Reported measurements

When Gd7Rh3 is measured, the Néel temperature is 142 K.
When GdAlO3 is measured, the Néel temperature is 3.95 K.
When GdRu2Al10 (Cmcm, YbFe2Al10 type) is measured, the Néel temperature is 17.5 K.
Researchers measured PrBa2Cu2.96Ga0.04O7 (powder, Pr sublattice ordering) and found that its Néel temperature is 14 K.